Reported measurements

## Cr7C3 (298 K)
Measured results
standard entropy: 48 cal/(mol K)

## KCl (sylvite, 298 K)
Measured results
standard entropy: 19.73 cal/(mol K)

## RbBr (298 K)
Measured results
standard entropy: 25.9 cal/(mol K)

## SrO (Fm-3m, NaCl type, 298 K)
Measured results
standard entropy: 13.27 cal/(mol K)

## Ag2S (α, rhombic, 298 K)
Measured results
standard entropy: 34.8 cal/(mol K)

## Sn (white, tetragonal, 298 K)
Measured results
standard entropy: 12.3 cal/(mol K)

## CdCl2 (298 K)
Measured results
standard entropy: 28.3 cal/(mol K)

## Ca(NO3)2(H2O)2 (298 K)
Measured results
standard entropy: 64.4 cal/(mol K)

## Li2Si2O5 (298 K)
Measured results
standard entropy: 30 cal/(mol K)

## UO2.67 (298 K)
Measured results
standard entropy: 22.51 cal/(mol K)

## Co(OH)2 (298 K)
Measured results
standard entropy: 19.6 cal/(mol K)

## KHCO3 (298 K)
Measured results
standard entropy: 27.6 cal/(mol K)

## VC0.887 (S(298.15 K) - S(0 K), zero-point entropy not included, 298.15 K)
Measured results
standard entropy: 6.61 cal/(mol K)

## LiClO4(H2O)3 (298 K)
Measured results
standard entropy: 60.9 cal/(mol K)

## ThS2 (298.15 K)
Measured results
standard entropy: 23.02 cal/(mol K)

## Sn (Fd-3m, grey, 298 K)
Measured results
standard entropy: 10.5 cal/(mol K)

## GaP (298 K)
Measured results
standard entropy: 12.28 cal/(mol K)

## K2HPO4 (298 K)
Measured results
standard entropy: 42 cal/(mol K)

## ZrSiO4 (zircon, 298 K)
Measured results
standard entropy: 20.2 cal/(mol K)

## Tl2O3 (298 K)
Measured results
standard entropy: 35.4 cal/(mol K)

## Se (hexagonal, 298 K)
Measured results
standard entropy: 10 cal/(mol K)

## Ti (α, 298 K)
Measured results
standard entropy: 7.334 cal/(mol K)

## AgNO2 (298 K)
Measured results
standard entropy: 30.62 cal/(mol K)

## Fe0.95O (298 K)
Measured results
standard entropy: 12.9 cal/(mol K)

## VOCl2 (298 K)
Measured results
standard entropy: 28.5 cal/(mol K)

## PdS (298 K)
Measured results
standard entropy: 13.5 cal/(mol K)

## MoS2 (298 K)
Measured results
standard entropy: 15.1 cal/(mol K)

## FeSi (ε, 298 K)
Measured results
standard entropy: 11 cal/(mol K)

## ZnSO4 (298 K)
Measured results
standard entropy: 27 cal/(mol K)

## FeCo2O4 (298 K)
Measured results
standard entropy: 30 cal/(mol K)

## HfC0.968 (S(298.15 K) - S(0 K), zero-point entropy not included, 298.15 K)
Measured results
standard entropy: 9.43 cal/(mol K)

## HgSe (298 K)
Measured results
standard entropy: 24.1 cal/(mol K)